Reported measurements

Task: give the experimental result for CuCr2Se4.
Answer: Curie temperature 434 K

Q: What Curie temperature has been measured for Ni (Fm-3m, fcc)?
A: 623 K.

Task: give the experimental result for MgFe2O4 (spinel).
Answer: Curie temperature 700 K

Task: give the experimental result for Fe0.65Co0.35 (Im-3m, bcc (A2)).
Answer: Curie temperature 1210 K

Q: What Curie temperature has been measured for Gd2Fe17?
A: 466 K.

Q: What Curie temperature has been measured for FeRh (Pm-3m, CsCl type, approximate equiatomic composition; antiferromagnetic below about 350 K)?
A: 660 K.

Q: What Curie temperature has been measured for MnSb (hexagonal)?
A: 587 K.

Task: give the experimental result for Mn5Ge3.
Answer: Curie temperature 311 K

Task: give the experimental result for PrGa.
Answer: Curie temperature 32 K

Task: give the experimental result for La1.2Ca1.8Mn2O7 (I4/mmm, ceramic, Sr3Ti2O7 type, in 0.1 T field).
Answer: Curie temperature 260 K

Q: What Curie temperature has been measured for Ni45Co5Mn36.7In13.3 (austenite (A phase))?
A: 387 K.

Q: What Curie temperature has been measured for Ga0.98Mn0.02As (film, approximate, epitaxial layer)?
A: 50 K.

Q: What Curie temperature has been measured for Ca2FeMoO6 (powder)?
A: 350 K.

Task: give the experimental result for Tb.
Answer: Curie temperature 219 K

Task: give the experimental result for Fe (monolayer, bcc, 1 monolayer epitaxial on W(110)).
Answer: Curie temperature 220 K

Task: give the experimental result for Ho (P63/mmc, hcp, ferromagnetic to antiferromagnetic transition).
Answer: Curie temperature 20 K

Task: give the experimental result for LaFe11.4Si1.6 (Fm-3c, NaZn13 type).
Answer: Curie temperature 208 K

Q: What Curie temperature has been measured for Bi2NiMnO6?
A: 140 K.

Q: What Curie temperature has been measured for La0.8K0.05Ag0.15MnO3?
A: 300 K.

Q: What Curie temperature has been measured for Cu2MnAl (Fm-3m, Heusler, ordered)?
A: 610 K.

Q: What Curie temperature has been measured for Er3Co11B4?
A: 350 K.

Q: What Curie temperature has been measured for Co0.4Zn0.6Fe2O4 (inverse spinel, ferrimagnetic ordering, printed as Néel temperature)?
A: 322 K.

Q: What Curie temperature has been measured for Mn1.013Sb (P63/mmc, NiAs type)?
A: 578 K.

Q: What Curie temperature has been measured for MnBi?
A: 630 K.